Measured properties

compound	superconducting temperature (measured) [K]
Y9Co7	3
Bi (film, vapor-quenched at liquid-helium temperature)	6
Nd1.4Ce0.2Sr0.4CuO4 (polycrystal, T*, oxygen deficient)	23
Ti0.6V0.4 (Im-3m, bcc)	7
B2OsSc (Pnma, oP16 (B2LuRu type))	1.34
B2RuY (LuRuB2 type (oP16))	7.8
Ta (Im-3m, A2)	4.38
Mo0.065Ti0.935 (bcc, metastable)	2.23
Pb (substrate under Nb film)	7.3
B4HoRh4 (LuRh4B4 type (oC108))	1.4
YBa2Cu3O7 (film, zero resistance, post-annealed laser-deposited film, oxygen deficiency 0 to 0.2)	91
MgB2 (P6/mmm, polycrystal, onset of Meissner effect at 10 Oe)	39
Th (α, fcc)	1.37
NbGe0.159 (Pm-3n, β-W, single-phase compact)	4.9
TlSr2Ca0.4Tb0.6Cu2O7	62
Sr(Pd0.99Co0.01)2Ge2 (I4/mmm, ThCr2Si2 type)	2.8
TlBa2Ca3Cu4O11 (Tl1234, primitive tetragonal, maximum Tc of the compound)	122
Tl2Ba2Ca2Cu3O10 (ceramic, 2223, tetragonal, diamagnetic onset; as-sintered in O2; nominal Tl1.7Ba2Ca2.3Cu3Oz)	122
FeSe0.5Te0.5 (film, 200 nm film on LaAlO3)	21
Ir	0.1015
YBa2Cu3O7 (orthorhombic oxygen-deficient perovskite, approximate, slightly oxygen-deficient)	92
UBe13 (cubic)	0.9
Bi1.7Pb0.3Sr2Ca2Cu3O10 (ceramic, 2223, nominal composition, oxygen content 10-delta)	107.5
CaFe0.9Co0.1AsF (1111-type)	22